Reported measurements

Ag0.83Au0.17 (for Ag, 903 to 1283 K) | lab-measured | activation energy of diffusion 184.4 kJ/mol
Mo (for Ti, 1373 to 1673 K) | lab-measured | activation energy of diffusion 205.2 kJ/mol